formula	Debye temperature (experimental) [K]
In (from heat capacity near T = half theta, calorimetric)	140